RbV(SO4)2(H2O)12 (cubic alum, violet light) was studied experimentally, and its refractive index equals 1.4799.